What is the band gap of Ti₃Ir? It has none, as it is a metal. The band gap of Ir₃La is 0 eV, as it is metallic. ThIrSi has no band gap: it is a metal. For Mo₇Ir₃, the band gap is zero.